Reported measurements

Researchers measured Ag3Sb (dyscrasite, calculated from measured cell) and found that its density is 9.75 g/cm³. When Ag2Te (P21/c, hessite, calculated from X-ray cell) is measured, the density is 8.4 g/cm³. Researchers measured BiAsO4 (monoclinic, 298 K) and found that its density is 7.14 g/cm³. When Pb0.47Sn0.53Te (Fm-3m, NaCl structure) is measured, the density is 7.35 g/cm³.